Experimental results

ThN (fcc) was studied experimentally, and its resistivity equals 20 μΩ cm.